| compound | unit cell, measured |
|---|---|
| Fe1.75Cr1.25O4 (Fd-3m, spinel, 298 K) | a = 8.408 Å |
| Li0.55Zn0.2Ti0.2V0.05Fe2O4 (Fd-3m, ceramic, spinel) | a = 8.352 Å |
| Mg3Si2O5(OH)4 (antigorite, natural serpentinite sample, orthorhombic six-layer cell) | c = 42.862 Å |
| AsSb (R-3m, allemontite) | a = 4.044 Å, c = 10.961 Å |
| CoV0.4Al1.6O4 (Fd-3m, polycrystal, spinel) | a = 8.17 Å |
| KIn(OH)PO4 (orthorhombic) | a = 9.277 Å, b = 9.339 Å, c = 11.245 Å |
| PrCu2Ge2 (I4/mmm, CeAl2Ga2 type) | a = 4.154 Å, c = 10.206 Å |
| Pb6K4(PO4)4(SeO4)2 (P63/m, apatite) | a = 9.843 Å, c = 7.336 Å |
| ThB6 (Pm-3m, CaB6 type, 1485 K) | a = 4.149 Å |
| BiNbO4 (orthorhombic) | a = 5.679 Å, b = 11.708 Å, c = 4.982 Å |
| UGaPt (P-62m, Fe2P type) | a = 7.057 Å |
| KIO3 (pseudocubic perovskite-like, pseudocubic cell) | a = 8.94 Å |
| NpH2 (cubic, 300 K) | a = 5.348 Å |
| Ni2PSn (T5, Ni2PSn type) | b = 3.599 Å |
| CrTaO4 (P42/mnm, rutile type) | a = 4.635 Å, c = 3.015 Å |
| Ti (hexagonal, 298 K) | a = 2.95 Å, c = 4.684 Å |
| Li0.8Rh4Sb11Sn (Im-3, filled skutterudite) | a = 9.248 Å |
| FeB49 (R-3m, β-rhombohedral) | a = 10.951 Å, c = 23.861 Å |
| Na6Mg(SO4)4 (vanthoffite) | a = 9.8 Å, b = 9.22 Å, c = 8.2 Å |
| WNi (δ, MoNi type) | a = 7.76 Å, b = 12.48 Å, c = 7.1 Å |
| RuBe2 (hexagonal) | a = 5.9 Å, c = 9.1 Å |
| Mo17O47 (orthorhombic) | a = 21.615 Å, b = 19.632 Å, c = 3.951 Å |
| Ca2Fe2O5 (brownmillerite) | a = 5.426 Å, b = 14.766 Å, c = 5.597 Å |
| Yb0.19Co4Sb12 (Im-3, polycrystal, skutterudite) | a = 9.051 Å |